compound & method & magnetic anisotropy constant [MJ/m³] \\
\hline
Dy (uniaxial Ku1, 4.2 K) & experiment & -55 \\